It takes 2.9 eV to lift an electron across the gap of Sn₃O₄. E_g(Mg₂SiO₄) = 8.7 eV.